Reported measurements

BaTiO3 (tetragonal perovskite, approximate, flux-grown crystals) | experimental | ferroelectric Curie temperature 120 °C
(Gd0.8Nd0.2)2(MoO4)3 | experimental | ferroelectric Curie temperature 159 °C
NaNO2 (approximate) | experimental | ferroelectric Curie temperature 160 °C
Ba(Zr0.08Ti0.92)O3 | experimental | ferroelectric Curie temperature 90 °C
BaTiO3 (cubic paraelectric to tetragonal ferroelectric) | experimental | ferroelectric Curie temperature 120 °C
Li(Fe0.5Ta0.5)O2F (lithium niobate type) | experimental | ferroelectric Curie temperature 580 °C
Pb3ZnNb2O9 (perovskite) | experimental | ferroelectric Curie temperature 140 °C
Bi0.3664Pb0.6336Sc0.3564Ti0.6386Zn0.005O3 (ceramic, near morphotropic phase boundary) | experimental | ferroelectric Curie temperature 425 °C